Experimental results

[experimental] Pb(Ti0.46Zr0.54)O3 (ceramic, rhombohedral perovskite, poled ceramic): piezoelectric coefficient d31 = -60 pC/N
[experimental] Pb0.6Ba0.4Nb2O6 (ceramic, poled, 298 K): piezoelectric coefficient d31 = -90 pC/N
[experimental] AlN (film, effective, converse effect): piezoelectric coefficient d31 = -2.7 pC/N
[experimental] AlN (typical value): piezoelectric coefficient d31 = -3 pC/N
[experimental] Ba0.97Pb0.03TiO3 (ceramic, composition converted from 96:4 by mass): piezoelectric coefficient d31 = -38 pC/N
[experimental] Ba0.85Ca0.15Ti0.9Zr0.1O3 (ceramic, tetragonal perovskite, 0.15 wt% ZnO nanoparticles added, sintered at 1350 C): piezoelectric coefficient d31 = -174 pC/N
[experimental] Pb(Mg0.3333Nb0.6667)0.71Ti0.29O3 ([001] single crystal): piezoelectric coefficient d31 = -699 pC/N
[experimental] CdS (greenockite): piezoelectric coefficient d31 = -5.09 pC/N
[experimental] PbNb2O6 (orthorhombic (mm2)): piezoelectric coefficient d31 = -43 pC/N
[experimental] Ba(Ti0.95Zr0.05)O3 (ceramic): piezoelectric coefficient d31 = -60 pC/N
[experimental] BaTiO3 (film, poled 10 um film clamped on stainless steel, annealed 1200 C): piezoelectric coefficient d31 = -40 pC/N
[experimental] BaTiO3 (film, effective, converse effect): piezoelectric coefficient d31 = -1.8 pC/N